Experimental results

Experiments find that ErCo1.5Al0.5 (Fd-3m, C15) has a saturation moment per atom of 2.2 μB.
Experiments find that Fe (film, 3.4 monolayer film on Cu(100), spin plus orbital moment) has a saturation moment per atom of 3.01 μB.